- Al (99.5% purity, 293 K): heat capacity (measured) 24 J/(mol K)
- Rb (Im-3m, bcc, 298.15 K): heat capacity (measured) 30 J/(mol K)
- Ir (mean over the range, 291 to 373 K): heat capacity (measured) 26 J/(mol K)
- Ag (purest, 293 K): heat capacity (measured) 25 J/(mol K)
- Mg: heat capacity (measured) 25 J/(mol K)
- InN (P63mc, wurtzite, 300 K): heat capacity (measured) 42 J/(mol K)
- Ca (α, 298 K): heat capacity (measured) 26 J/(mol K)
- MgCl2(H2O)2 (298 K): heat capacity (measured) 159 J/(mol K)
- Ti (mean over the range, 273 to 373 K): heat capacity (measured) 25 J/(mol K)
- C (diamond, 298.15 K): heat capacity (measured) 6.1 J/(mol K)
- Co (mean over 0-100 C, 273 to 373 K): heat capacity (measured) 25 J/(mol K)
- Mg(OH)2 (brucite, smoothed fit to measured heat capacities, 298 K): heat capacity (measured) 77 J/(mol K)